compound	formation enthalpy (measured) [kcal/mol]
CdSeO3 (298 K)	-137.5
TlIO3 (298 K)	-65.7
FeS2 (pyrite, 298 K)	-41
BN (hexagonal, 298 K)	-60.7
Zn(ClO4)2(H2O)6 (298.15 K)	-509.89
BaSe (298.15 K)	-89
Ba(CN)2(H2O)2 (298 K)	-191.1
LaI3	-166.9
SiO2 (α cristobalite, 298 K)	-217.37
MnP (298 K)	-23
MnS (α, NaCl type, 298 K)	-48.8
KNO3 (298 K)	-119.2